{"formula": "KCr3(SO4)2(OH)6 (jarosite, approximate, partial ordering)", "source": "measured", "Néel temperature [K]": 2}
{"formula": "ZnCr2O4 (polycrystal, spinel, approximate, first-order transition, cubic to tetragonal)", "source": "measured", "Néel temperature [K]": 12.5}
{"formula": "MnS (α)", "source": "measured", "Néel temperature [K]": 154}
{"formula": "Ca2Fe0.5Ga1.5O5", "source": "measured", "Néel temperature [K]": 28}